Values from experiment

- Hf (at 563.5 nm, along c): refractive index (lab-measured) 3.53
- Fe0.95O (Fm-3m, at 589 nm, halite): refractive index (lab-measured) 2.32
- RbBr (at 300 nm, cubic): refractive index (lab-measured) 1.639
- MgCO3(H2O)5 (P21/m, at 589 nm, lansfordite, greatest principal value): refractive index (lab-measured) 1.508
- PbFe2(AsO4)2(OH)2 (Cccm, at 589 nm, carminite, greatest principal value): refractive index (lab-measured) 2.06
- NaAlSi3O8 (at 589 nm, middle principal value): refractive index (lab-measured) 1.5314
- Na0.8Ca0.2Al1.2Si2.8O8 (at 589 nm, plagioclase (oligoclase), least principal value): refractive index (lab-measured) 1.539
- ZnO (at 450 nm, in the basal plane, 298 K): refractive index (lab-measured) 2.1058
- Ge (mid-infrared, rounded value): refractive index (lab-measured) 4
- K2ZrSi2O7 (at 589 nm, least principal value): refractive index (lab-measured) 1.665
- Si (at 15000 nm): refractive index (lab-measured) 3.4
- Sb2Se3 (at 1550 nm, crystalline state): refractive index (lab-measured) 4.05
- TiO2 (P42/mnm, at 535 nm, rutile, natural crystal, relative to air, in the basal plane): refractive index (lab-measured) 2.6725
- SbSI (at 633 nm, paraelectric, along a, 295 K): refractive index (lab-measured) 2.87
- BaZnF4 (at 530 nm, middle principal value): refractive index (lab-measured) 1.517
- BaSO4 (at 589 nm, orthorhombic, greatest principal value, 298 K): refractive index (lab-measured) 1.648